Laboratory data

By experiment, one obtains for CuS (P63/mmc, covellite type (B18)) a unit cell of a = 3.79 Å, c = 16.38 Å. By experiment, one obtains for CsBrO3 (R3m) a unit cell of a = 6.507 Å, c = 8.232 Å. Measurements on Sn (semiconducting tin, 293 K) yield a unit cell of a = 6.49 Å. By experiment, one obtains for CsBeF3 (orthorhombic) a unit cell of a = 4.828 Å, b = 6.004 Å, c = 12.794 Å. By experiment, one obtains for SbCl3 (β) a unit cell of a = 8.111 Å, b = 9.419 Å, c = 6.313 Å. By experiment, one obtains for CrSb2 (marcasite type) a unit cell of a = 3.27 Å, b = 6.02 Å, c = 6.86 Å. Measurements on CsPO3 (room-temperature form) yield a unit cell of a = 12.71 Å, b = 4.32 Å, c = 6.83 Å. Measurements on La1.33Ba2.67Cu3O7.67 (powder, Sr4Ti3O10-derived, orthorhombic, nominal oxygen content) yield a unit cell of a = 3.956 Å, b = 3.903 Å, c = 28.744 Å. Measurements on CdS (F-43m, film, cubic (zincblende), chemical bath deposited on glass, as deposited) yield a unit cell of a = 5.783 Å. Measurements on SmB66 (cubic) yield a unit cell of a = 23.48 Å. By experiment, one obtains for Bi40Fe2O63 (tetragonal) a unit cell of a = 10.44 Å, c = 13.54 Å. Measurements on Sm2(WO4)3 (monoclinic) yield a unit cell of a = 11.42 Å, b = 11.47 Å, c = 7.68 Å. Measurements on CsAl3Mo9P11O59 (hexagonal) yield a unit cell of a = 16.989 Å, c = 11.866 Å. By experiment, one obtains for Cu0.768Ge0.232 (ε, hexagonal, 883 K) a unit cell of a = 4.168 Å, c = 5 Å. Measurements on TiZn16 yield a unit cell of a = 7.72 Å, b = 11.449 Å, c = 11.755 Å. By experiment, one obtains for NaDy(MoO4)2 (I41/a, scheelite) a unit cell of a = 5.208 Å. By experiment, one obtains for Nd3Co0.5SnS7 (hexagonal) a unit cell of a = 9.952 Å, c = 6.099 Å. By experiment, one obtains for (NH4)2SO4 (II, orthorhombic, 180 K) a unit cell of a = 7.837 Å, c = 5.967 Å. Measurements on CuInS2 (I-42d, chalcopyrite) yield a unit cell of c = 11.12 Å. By experiment, one obtains for Ta5Ge3 (I4/mcm, α) a unit cell of a = 6.599 Å, c = 12.01 Å. By experiment, one obtains for Ca5(PO4)3F (fluorapatite, natural) a unit cell of a = 9.391 Å, c = 6.878 Å. Measurements on TiSi2 (orthorhombic) yield a unit cell of a = 8.269 Å, b = 8.553 Å. Measurements on Zn2Zr (cubic) yield a unit cell of a = 7.396 Å. Measurements on CaAl4 (I4/mmm, BaAl4 type) yield a unit cell of a = 4.358 Å, c = 11.092 Å. By experiment, one obtains for BrF3 (148 K) a unit cell of b = 7.35 Å. By experiment, one obtains for Mn (α (bcc)) a unit cell of a = 8.914 Å. Measurements on La0.8Li0.2MnO3 (ceramic, orthorhombic, nominal composition, sintered at 1450 C, then 600 C in O2) yield a unit cell of a = 5.52 Å, b = 5.525 Å, c = 7.822 Å. Measurements on Zn(NO3)2(Hg(CN)2)2(H2O)7 yield a unit cell of a = 17.587 Å, b = 6.659 Å, c = 16.144 Å. Measurements on LaPO4 (monazite) yield a unit cell of a = 6.83 Å, b = 7.06 Å, c = 6.48 Å. Measurements on CoTe (P63/mmc, NiAs type (B8)) yield a unit cell of a = 3.9 Å, c = 5.37 Å. By experiment, one obtains for La1.9Sr0.1CuO4 (I4/mmm, powder, K2NiF4 type, nominal Sr content, oxygen content not fixed) a unit cell of a = 3.784 Å, c = 13.211 Å. Measurements on Li yield a unit cell of a = 3.479 Å.